Reported measurements

## CdTe (film, approximate, CdCl2-treated solar cell absorber, quantum efficiency edge, 298 K)
Lab-measured results
optical gap: 1.5 eV

## Al2O3 (film, anodic oxide film on Al, approximate)
Lab-measured results
optical gap: 6.3 eV

## TiO2 (I41/amd, film, anatase, undoped, sputtered)
Lab-measured results
optical gap: 3.4 eV

## AgBr (powder, solvothermal powder)
Lab-measured results
optical gap: 2.41 eV

## Ge0.07GaN (P63mc, film, wurtzite, direct, sputtered at 90 W, nominal composition, UV-Vis Tauc plot, 298 K)
Lab-measured results
optical gap: 3.14 eV

## GaAs (amorphous, film, rf sputtered, unhydrogenated, Ga excess, optical absorption)
Lab-measured results
optical gap: 0.97 eV

## CaO
Lab-measured results
optical gap: 6.9 eV

## C0.681H0.319 (amorphous, film, a-C:H, plasma deposited from benzene, 400 V bias)
Lab-measured results
optical gap: 1.39 eV

## CdS (film, direct, chemical bath deposited at 80 C, UV-vis Tauc plot)
Lab-measured results
optical gap: 2.38 eV

## ReSi2 (optical reflectivity, 298 K)
Lab-measured results
optical gap: 0.2 eV

## ZnO (P63mc, film, wurtzite, direct, doped 4.8 at.% Co, sputtered at 275 C, optical absorption)
Lab-measured results
optical gap: 3.31 eV

## WSe2 (monolayer, PL peak, on epitaxial graphene/SiC, photoluminescence)
Lab-measured results
optical gap: 1.63 eV